Values from experiment

In the laboratory, Pb (calorimetric) shows a Debye temperature of 110 K. In the laboratory, Cd (fitted to room-temperature data, calorimetric, 298 K) shows a Debye temperature of 172 K. According to lab measurements, CaO (Fm-3m, rock salt, 0 K value, from low-temperature heat capacity, calorimetric) has a Debye temperature of 605 K. In the laboratory, Th (approximate value) shows a Debye temperature of 140 K.